[lab-measured] CaAl2Si2O7(OH)2(H2O) (lawsonite, specific gravity of natural mineral): density = 3.1 g/cm³
[lab-measured] NbH: density = 7.6 g/cm³
[lab-measured] HgI2 (β, yellow orthorhombic, 400 K): density = 6.094 g/cm³
[lab-measured] Na4SnS4 (tetragonal, second modification, calculated from X-ray cell): density = 2.633 g/cm³
[lab-measured] VC (face-centred cubic): density = 5.7 g/cm³
[lab-measured] ZrTi2O6 (srilankite): density = 4.77 g/cm³
[lab-measured] SrTiO3 (theoretical (fully dense) density): density = 5.11 g/cm³
[lab-measured] Na10NbGaAs6 (monoclinic, calculated from X-ray cell, 200 K): density = 3.299 g/cm³
[lab-measured] AgAsS2 (C2/c, smithite, calculated from measured cell): density = 4.926 g/cm³
[lab-measured] Ca3(PO4)2 (ceramic, β (whitlockite), sintered, >99.7%): density = 3.07 g/cm³
[lab-measured] SiO2 (P42/mnm, stishovite, 296 K): density = 4.291 g/cm³
[lab-measured] Na2B4O7(H2O)5 (tincalconite): density = 1.88 g/cm³
[lab-measured] Yb0.5Eu0.5Fe2O4 (R-3m, directly measured, not X-ray density): density = 6.6 g/cm³
[lab-measured] Sb2S3 (orthorhombic, 298 K): density = 4.562 g/cm³
[lab-measured] GeO2 (α): density = 6.239 g/cm³
[lab-measured] Fe2Si4O10(OH)2 (C2/m, ferripyrophyllite, measured specific gravity): density = 2.99 g/cm³
[lab-measured] NaAlSi3O8 (albite, approximate): density = 2.64 g/cm³
[lab-measured] TaBr5 (orthorhombic, directly measured density): density = 4.99 g/cm³
[lab-measured] ZnS: density = 4 g/cm³
[lab-measured] Ge10As40Se50 (amorphous): density = 4.47 g/cm³
[lab-measured] Mg3(PO4)2B2O3(H2O)8 (lüneburgite, monoclinic, natural mineral): density = 2.05 g/cm³
[lab-measured] MnSiO3 (rhodonite, natural gem crystal): density = 3.7 g/cm³
[lab-measured] Er (P63/mmc, hcp, 298 K): density = 9.051 g/cm³
[lab-measured] NaBrO3 (P213, FeSi type): density = 3.254 g/cm³
[lab-measured] YFe11Ti (I4/mmm, ThMn12 type, theoretical density from lattice constants): density = 7.196 g/cm³
[lab-measured] FeCO3 (given as specific gravity): density = 3.84 g/cm³
[lab-measured] SrFe10Al2O19 (powder, M-type hexaferrite): density = 4.93 g/cm³
[lab-measured] CaSO4 (soluble anhydrite, 298 K): density = 2.61 g/cm³
[lab-measured] FeOOH (orthorhombic, 298 K): density = 4.26 g/cm³
[lab-measured] Sr2ErSbO6 (tetragonal): density = 6.77 g/cm³
[lab-measured] CaSiF6 (tetragonal): density = 2.662 g/cm³
[lab-measured] Ag3SbS3 (R3c, pyrargyrite, X-ray density, 299 K): density = 5.8506 g/cm³